Laboratory data

As measured, Ni (general grain boundary, not twin) is found to have a grain-boundary energy of 0.69 J/m².